Experimental results

composition & method & second-harmonic coefficient [pm/V] \\
\hline
KNbO3 (orthorhombic, d32) & experiment & 12.8 \\
ZnGeP2 (at 9600 nm, chalcopyrite, d36) & experiment & 75 \\
K3Li2Nb5O15 (at 1064 nm, d15) & experiment & 5.45 \\
Ag3SbS3 (at 10600 nm, pyrargyrite, d22, absolute value, deduced from measured effective coefficient and d22/d31 ratio) & experiment & 8.2 \\
KNbO3 (at 1064.2 nm, d31) & experiment & -11.9 \\
InP (at 10600 nm, d14) & experiment & 105 \\
KH2PO4 (at 694.3 nm, orthorhombic, d32, phase below -150 C) & experiment & 0.39 \\
BaTiO3 (d15) & experiment & 17.35 \\
NH4H2PO4 (at 1150 nm, d36) & experiment & 0.49 \\
LiNbO3 (at 852 nm, d33, absolute value, congruent (Li/Nb = 0.946)) & experiment & 25.7 \\
Gd2(MoO4)3 (at 1064.2 nm, d24) & experiment & 2.58 \\
NH4H2PO4 (d36) & experiment & 0.41 \\